compound	Curie-Weiss temperature (experimental) [K]
CrCl3	31
CuSO4 (Pnma)	-88
HoH2.62 (hexagonal, hcp Ho sublattice)	-9
UAs (Fm-3m, NaCl type)	32
Na0.33V2O5 (β)	-150
PuF4 (fit over 200-450 K)	-100
KMnF4 (powder)	-27
V2O3 (metallic state, above 550 K, Curie-Weiss fit with constant term, in the basal plane)	-743
ZnCr2O4 (cubic spinel, approximate)	-300
Bi1.721Fe1.056Nb1.134O7 (Fd-3m, pyrochlore, Curie-Weiss behaviour above 150 K)	-233
TmP (Fm-3m, NaCl type)	-2
Tb0.8Dy0.2Al2	96
Er2Ti2O7 (Fd-3m, pyrochlore)	-24
(Rh0.85Ru0.15)0.99Fe0.01 (from excess susceptibility of dilute Fe)	-10.5
MgAl1.2Mn0.8O4 (cubic spinel)	-165
PrNi1.95Al0.05	0
Fe5(InTe4)2 (amorphous, Curie-Weiss fit above 200 K)	80
EuTe	-4
UOS (P4/nmm)	-51
SmNiSn (Pnma, TiNiSi type)	-40
DyAg2In (Fm-3m, L2_1 (Heusler))	-20
MnBr2(H2O)4 (along c, 15 to 294 K)	-1.3
PbMn0.5Nb0.5O3 (perovskite, fit to highest-temperature range, above 135 K)	77.5
SmAu2Si2	2.5